Values from experiment

| formula | density [g/cm³], measured |
|---|---|
| Al(NO3)3(H2O)9 (P21/c) | 1.72 |